Nd0.67Ba0.33Mn0.98Fe0.02O3 by measurement -> Curie temperature 134 K
Ni0.70Zn0.275Co0.04Fe1.985O4.0005 (ceramic) by measurement -> Curie temperature 695 K
La0.67Ca0.33MnO3 (film, annealed MOCVD film on LaAlO3) by measurement -> Curie temperature 262 K
Fe3O4 (Fd-3m, spinel, approximate) by measurement -> Curie temperature 860 K
Fe1.5Ni1.5P by measurement -> Curie temperature 320 K
NiFe2O4 by measurement -> Curie temperature 850 K
Fe2O3 (γ (maghemite)) by measurement -> Curie temperature 950 K
Ni45Co5Mn36.7In13.3 (Fm-3m, L2_1 austenite) by measurement -> Curie temperature 382 K
Mn3GaC (antiperovskite, second-order ferromagnetic-paramagnetic transition) by measurement -> Curie temperature 250 K
Lu2Co17 (P63/mmc, hexagonal Th2Ni17 type) by measurement -> Curie temperature 1198 K
Fe3Se4 by measurement -> Curie temperature 320 K
Y3Fe5O12 by measurement -> Curie temperature 553 K
Ni2Mn1.392In0.608 (polycrystal, austenite, austenite phase, transforms to martensite on cooling) by measurement -> Curie temperature 323 K
Fe88B12 (amorphous, metallic glass) by measurement -> Curie temperature 509 K
La0.665Dy0.035Ba0.3MnO3 by measurement -> Curie temperature 275 K
TbTiO3 (Pnma, GdFeO3 type) by measurement -> Curie temperature 49 K
Y1.5Ca1.5Fe3.5Ge1.5O12 by measurement -> Curie temperature 353 K
La0.67Ca0.33Mn0.9B0.1O3 by measurement -> Curie temperature 269 K
La0.53Ca0.47MnO3 by measurement -> Curie temperature 260 K
Fe3C (cementite, approximate) by measurement -> Curie temperature 480 K
Sm3Fe5O12 (Ia-3d, garnet) by measurement -> Curie temperature 562 K
Fe1.14Cr1.72Ti0.14O4 (magnetic transition from sharp drop of magnetisation on warming) by measurement -> Curie temperature 100 K
CoCr2O4 (spinel, onset of collinear ferrimagnetic order) by measurement -> Curie temperature 97 K
BaNi2Al2Fe14O27 (polycrystal, W-type) by measurement -> Curie temperature 690 K